Laboratory data

Experiment gives InAs (F-43m, zincblende) a hardness of 430 kgf/mm².